In the laboratory, Ag (fcc, 100 K) shows a linear thermal expansion coefficient of 14.7 10⁻⁶/K.